Reported measurements

compound, source, bulk modulus [GPa]
V (300 K), experimental, 169.9
Na8Cl2Al6Si6O24 (sodalite), experimental, 49
"Fe2O3 (R-3c, hematite (α), corundum type, pressure derivative fixed at 4, 300 K)", experimental, 225
"Pb (approximate value, 293 K)", experimental, 45.8
Al2O3 (ceramic), experimental, 243
Al2O3, experimental, 249
"TiO2 (I41/amd, anatase, K' refined as 4.5)", experimental, 179
Cr (298 K), experimental, 160
"CsBr (from single-crystal elastic constants, 80 K)", experimental, 17.8
Sb2O4 (α), experimental, 143
"Ag (isothermal, converted from adiabatic, 700 K)", experimental, 85.1
"InAs (F-43m, zincblende)", experimental, 59.2
Ti (isothermal), experimental, 109.35
"Gd2O3 (Ia-3, cubic C-type, pressure derivative fixed at 4)", experimental, 188
Al68.7Pd21.7Mn9.6 (icosahedral quasicrystal), experimental, 128
LaCO3F (bastnäsite), experimental, 105
"MgSiO3 (perovskite, isothermal, approximate value)", experimental, 260
NaNO2, experimental, 21.9
"Ni24.75Co24.75Fe24.75Cr24.75Pd1 (fcc, third-order Birch-Murnaghan fit)", experimental, 190
"RbI (from single-crystal elastic constants, 220 K)", experimental, 11.5
Ti2GeC, experimental, 211
NaBr (adiabatic), experimental, 20.7
"Fe (P63/mmc, ε (hcp), Vinet EOS fit, high-pressure phase extrapolated to zero pressure, 300 K)", experimental, 160.2
"Cd (isothermal, 160 K)", experimental, 48.9